Experimental results

According to lab measurements, Si (active (degraded) state, for boron-oxygen complex BsO2i) has a defect level above the valence band of 0.37 eV.

In the laboratory, Ge (triple acceptor, (0/-) level, substitutional, for Cu) shows a defect level above the valence band of 0.043 eV.

According to lab measurements, Si (acceptor, substitutional, ionisation energy, for B) has a defect level above the valence band of 0.045 eV.

In the laboratory, Si (p-type, B-doped Czochralski, after rapid thermal processing, for interstitial Cr-B pair) shows a defect level above the valence band of 0.28 eV.

In the laboratory, CdTe (donor, Cd site, for Bi) shows a defect level above the valence band of 0.71 eV.

According to lab measurements, SiC (P63mc, 4H, +/0 transition, for C vacancy) has a defect level above the valence band of 1.47 eV.

According to lab measurements, Ge (substitutional, single acceptor 0/-, p-type, for Ni) has a defect level above the valence band of 0.223 eV.

In the laboratory, Si (double acceptor, first level, for Zn) shows a defect level above the valence band of 0.31 eV.

In the laboratory, GaAs (F-43m, zincblende, acceptor, for C) shows a defect level above the valence band of 0.026 eV.

According to lab measurements, GaN (donor, (+1/0) transition, C on N site, MOCVD p-type, for C) has a defect level above the valence band of 0.29 eV.

In the laboratory, Ge (acceptor, lowest level, singly negative when occupied, for Au) shows a defect level above the valence band of 0.15 eV.

According to lab measurements, Ge (acceptor, substitutional, for Al) has a defect level above the valence band of 0.01 eV.

In the laboratory, Si (Fd-3m, diamond, acceptor, for Ga) shows a defect level above the valence band of 0.072 eV.

In the laboratory, Ge (substitutional, acceptor -/2-, corrected for Poole-Frenkel effect, for Cr) shows a defect level above the valence band of 0.095 eV.

According to lab measurements, InAs (F-43m, zincblende, shallow acceptor, for Ge) has a defect level above the valence band of 0.014 eV.

According to lab measurements, GaN (P63mc, acceptor, one of several Zn levels, for Zn) has a defect level above the valence band of 0.48 eV.

According to lab measurements, GaAs (double donor, D++/D+ transition, for As antisite (As on Ga site)) has a defect level above the valence band of 0.52 eV.

In the laboratory, GaAs (copper-related level, thermal activation energy, for Cu) shows a defect level above the valence band of 0.156 eV.

In the laboratory, SiC (6H, donor, for V) shows a defect level above the valence band of 1.46 eV.

According to lab measurements, Si (double donor (+/++), for interstitial Ti) has a defect level above the valence band of 0.26 eV.

In the laboratory, GaAs (second acceptor level, Ga site, for Cu) shows a defect level above the valence band of 0.45 eV.

According to lab measurements, Si ((111) face, donor, +/0 transition, interface defect with oxide, for Si dangling bond at Si/SiO2 interface (Pb centre)) has a defect level above the valence band of 0.3 eV.

In the laboratory, GaAs (acceptor, second ionization level (E2), for Cu) shows a defect level above the valence band of 0.47 eV.

According to lab measurements, Ge (double acceptor, first ionisation level, for Cd) has a defect level above the valence band of 0.06 eV.